As measured, YbCrO3 (magnetic ordering temperature, weak ferromagnet) is found to have a Néel temperature of 118 K. As measured, Pr0.5Sr0.5MnO3 (perovskite, antiferromagnetic insulator to ferromagnetic metal transition) is found to have a Néel temperature of 136 K. As measured, HoFeO3 (Pnma, ordering of Ho sublattice; Fe orders far higher) is found to have a Néel temperature of 6.5 K. Cr0.978Co0.022 was studied experimentally, and its Néel temperature equals 312 K. As measured, Co2SiO4 (Pnma, powder, olivine, approximate) is found to have a Néel temperature of 50 K. Eu (Im-3m, bcc, helical antiferromagnet) was studied experimentally, and its Néel temperature equals 91 K. UN (Fm-3m, NaCl type) was studied experimentally, and its Néel temperature equals 53.1 K. Ce0.85La0.15Ru2Si2 was studied experimentally, and its Néel temperature equals 6.3 K. DyRu2Si2 was studied experimentally, and its Néel temperature equals 29 K. As measured, NiS (hexagonal, NiAs type, first-order transition, sample-dependent with stoichiometry) is found to have a Néel temperature of 210 K. HoNiGe2 (Cmcm, CeNiSi2 type) was studied experimentally, and its Néel temperature equals 7.6 K. U(Pt0.95Pd0.05)3 was studied experimentally, and its Néel temperature equals 5 K. As measured, NpS (first-order transition) is found to have a Néel temperature of 19 K. As measured, Sb0.92V1.08O4 (P42/mnm, powder, rutile, approximate, incommensurate order with short-range character) is found to have a Néel temperature of 50 K. As measured, Ag2NiInF7 is found to have a Néel temperature of 18 K. Sc7Cl12C was studied experimentally, and its Néel temperature equals 15 K. As measured, Ce3Al (Pm-3m, β, Cu3Au type) is found to have a Néel temperature of 9 K. As measured, RbMnF4(H2O) (C2/c, canted antiferromagnet (weak ferromagnetism)) is found to have a Néel temperature of 7.3 K. UAs2 (powder) was studied experimentally, and its Néel temperature equals 272.2 K. (Mn0.94Ga0.06)2O3 (cubic, upper magnetic transition TN1) was studied experimentally, and its Néel temperature equals 55 K. As measured, MnS (alabandine) is found to have a Néel temperature of 154 K. Pr0.65Sr0.05Ca0.3MnO3 (Pnma, polycrystal, orthorhombic perovskite, approximate, in 0.05 T) was studied experimentally, and its Néel temperature equals 170 K. As measured, EuSe (Fm-3m, NaCl type, onset of AF-IIA order; further magnetic transitions at 2.8 and 1.8 K) is found to have a Néel temperature of 4.6 K. As measured, CoO (rock salt) is found to have a Néel temperature of 293 K. As measured, Er (P63/mmc, α, c.p.h.) is found to have a Néel temperature of 80 K. As measured, La2CuO4 (spin density wave onset, annealed at 673 K in oxygen flow) is found to have a Néel temperature of 220 K. As measured, DyMnSi (P4/nmm, PbFCl type) is found to have a Néel temperature of 30 K. Nd was studied experimentally, and its Néel temperature equals 20.75 K. LaMnO3 (Pnma, orthorhombic perovskite, approximate, A-type order) was studied experimentally, and its Néel temperature equals 150 K. Cs2CuBr4 (Pnma) was studied experimentally, and its Néel temperature equals 1.4 K. As measured, Rb2FeF5 is found to have a Néel temperature of 9.3 K. Fe (Fm-3m, γ (fcc), coherent precipitates in Cu matrix) was studied experimentally, and its Néel temperature equals 67 K.